Task: give the experimental result for KNO2 (298 K).
Answer: formation enthalpy -369.8 kJ/mol

Q: What formation enthalpy has been measured for NbC (298 K)?
A: -140.4 kJ/mol.

Q: What formation enthalpy has been measured for Co0.84Se (298 K)?
A: -55.4 kJ/mol.

Q: What formation enthalpy has been measured for Rb2S (cubic, 298 K)?
A: -361.1 kJ/mol.